RuP₄ exhibits a bandgap of about 0.38 eV.

For Mo₃Ru, the bandgap is zero.